Experimental results

MgTh(NO3)6(H2O)8 (P21/c, shortest of three distinct Mg-O distances, for Mg-O) by measurement -> bond length 2.09 Å